{"formula": "Al (average value)", "source": "experimental", "work function [eV]": 4.2}
{"formula": "Gd2O3 (apparent, from Richardson plot)", "source": "experimental", "work function [eV]": 3}
{"formula": "W (average over faces)", "source": "experimental", "work function [eV]": 4.6}
{"formula": "Re (P63/mmc, hexagonal close packed)", "source": "experimental", "work function [eV]": 5}
{"formula": "C (film, graphene, five stacked layers, transferred onto Al2O3/Al foil)", "source": "experimental", "work function [eV]": 4.6}
{"formula": "CoO (film, polycrystalline thin film)", "source": "experimental", "work function [eV]": 4.6}
{"formula": "Au (clean metal electrode)", "source": "experimental", "work function [eV]": 5.1}
{"formula": "Zr (Richardson work function, not temperature-corrected)", "source": "experimental", "work function [eV]": 4.1}
{"formula": "CoSi2 (approximate mid-value of reported values)", "source": "experimental", "work function [eV]": 4.4}
{"formula": "PbTe ((100) face, n- and p-types)", "source": "experimental", "work function [eV]": 5.1}
{"formula": "Zn (average of reported values)", "source": "experimental", "work function [eV]": 4.3}
{"formula": "Nb (polycrystal, Richardson value with fitted prefactor)", "source": "experimental", "work function [eV]": 4.2}
{"formula": "La0.9Y0.1B6 (polycrystal, effective, extrapolated to 0 K from 1435-1720 K)", "source": "experimental", "work function [eV]": 2.8}
{"formula": "W ((123) face)", "source": "experimental", "work function [eV]": 4.5}
{"formula": "Ir (polycrystal, fcc)", "source": "experimental", "work function [eV]": 5.3}
{"formula": "Ir ((111) face)", "source": "experimental", "work function [eV]": 5.8}
{"formula": "Si (Fd-3m, diamond, p-type)", "source": "experimental", "work function [eV]": 4.9}
{"formula": "Pb", "source": "experimental", "work function [eV]": 4.2}
{"formula": "Pd (given as chemical potential of solid metal)", "source": "experimental", "work function [eV]": 5.1}
{"formula": "V (Im-3m, bcc)", "source": "experimental", "work function [eV]": 4.1}
{"formula": "LaB6 ((321) face, effective work function, bulk B/La = 5.74, 1600 K)", "source": "experimental", "work function [eV]": 2.8}
{"formula": "Ta (effective work function)", "source": "experimental", "work function [eV]": 4.2}
{"formula": "Ni ((100) face, fcc)", "source": "experimental", "work function [eV]": 4.8}